Values from experiment

Al2O3 (sapphire, 298 K) | experimental | Young's modulus 375 GPa
B | experimental | Young's modulus 400 GPa
Zr (polycrystal, commercially pure, 99.2% Zr+Hf, up to 4.5 wt% Hf) | experimental | Young's modulus 99.28 GPa
MgAl2O4 (isotropic average from single-crystal elastic constants, 298 K) | experimental | Young's modulus 294 GPa